Measured properties

By experiment, one obtains for Np (β, 563 K) a density of 19.31 g/cm³.
By experiment, one obtains for Co2SiO4 (olivine, 298 K) a density of 4.706 g/cm³.
By experiment, one obtains for BiFe2(SiO4)2(OH) (bismutoferrite, specific gravity) a density of 4.47 g/cm³.
Measurements on Mn (β, 293 K) yield a density of 7.24 g/cm³.